ScNi3B0.5 (Pm-3m, 298 K) by measurement -> unit cell a = 3.78 Å
Hf2Ga (I4/mcm, Al2Cu type) by measurement -> unit cell a = 6.69 Å, c = 5.29 Å
Pd4Se (P-421c, tetragonal) by measurement -> unit cell a = 5.23 Å, c = 5.65 Å
SiO2 (decadodecasil 3R (DDR), porosil framework, may contain organic template) by measurement -> unit cell a = 13.9 Å, c = 40.9 Å
Li2(VO2)(PO4) by measurement -> unit cell a = 10.32 Å, b = 4.64 Å, c = 8.56 Å
HCl (Fm-3m, β, face-centred cubic, deuterated (DCl), 118.5 K) by measurement -> unit cell a = 5.48 Å
CsIBr2 by measurement -> unit cell a = 9.18 Å, b = 10.66 Å, c = 6.57 Å
TmNiSn2 (LuNiSn2 type) by measurement -> unit cell a = 15.98 Å, b = 4.38 Å, c = 14.41 Å
Al2O3 (sapphire) by measurement -> unit cell a = 4.76 Å
(NH4)2Te(S2O3)2 (monoclinic) by measurement -> unit cell a = 5.03 Å, b = 18.9 Å, c = 11.61 Å
Na4SnSe4 (tetragonal) by measurement -> unit cell a = 8.16 Å
CaFeSbAs2O7 (I41/a, stenhuggarite) by measurement -> unit cell a = 16.14 Å, c = 10.71 Å
Na12Ca12Mg11Al59Si133O384(H2O)260 (Fd-3m, faujasite) by measurement -> unit cell a = 24.7 Å
KHS (R-3m, rhombohedral) by measurement -> unit cell a = 4.96 Å, c = 9.92 Å
Ti0.585N0.415 (film, as deposited, compressive stress 1.62 GPa) by measurement -> unit cell a = 4.26 Å
Co21Sc2B6 (Fm-3m, Cr23C6 type (tau)) by measurement -> unit cell a = 10.55 Å
NdIr2Ge2 (P4/nmm, CaBe2Ge2 type) by measurement -> unit cell a = 4.22 Å, c = 10.03 Å
Ni0.7Zn0.3Fe2O4 by measurement -> unit cell a = 8.37 Å
Mg2SnO4 (Fd-3m, spinel) by measurement -> unit cell a = 8.65 Å
Al(OH)3 (gibbsite) by measurement -> unit cell a = 8.68 Å, b = 5.08 Å, c = 9.74 Å
K3Bi (P63/mmc, Na3As type) by measurement -> unit cell a = 6.18 Å, c = 10.93 Å
Tb0.95Y0.05Co3B2 (6.5 K) by measurement -> unit cell a = 8.73 Å, b = 5.05 Å, c = 3 Å
YBa2Cu2.9Ni0.1O6.93 (ceramic, annealed 900 C in air) by measurement -> unit cell a = 3.82 Å, b = 3.88 Å, c = 11.68 Å
Bi3Zn2SbO9 (pyrochlore) by measurement -> unit cell a = 10.93 Å